Experimental results

SiC (P63mc, 6H, index squared extrapolated to zero photon energy, in the basal plane) by measurement -> electronic permittivity 6.52
ZnTe (300 K) by measurement -> electronic permittivity 7.3
SnSe2 (in the basal plane) by measurement -> electronic permittivity 10.7
KAl3Si3O10(OH)2 (muscovite, at optical frequencies, along a) by measurement -> electronic permittivity 2.46
SiC (P63mc, α, hexagonal, polytype uncertain) by measurement -> electronic permittivity 6.9
ZnS by measurement -> electronic permittivity 5.13
LiBr (low temperature) by measurement -> electronic permittivity 3.22
CdS (hexagonal, in the basal plane, 300 K) by measurement -> electronic permittivity 5.53
CdS (P63mc, wurtzite, in the basal plane) by measurement -> electronic permittivity 5.31
Si (table mostly at 300 K) by measurement -> electronic permittivity 11.7
ZnO (P63mc, wurtzite, along a) by measurement -> electronic permittivity 3.7
NaF by measurement -> electronic permittivity 1.75
C by measurement -> electronic permittivity 5.5
ZnTe (300 K) by measurement -> electronic permittivity 7.28
SnO2 (tetragonal, in the basal plane) by measurement -> electronic permittivity 3.8
LiBr (square of refractive index, labelled sodium D line) by measurement -> electronic permittivity 3.19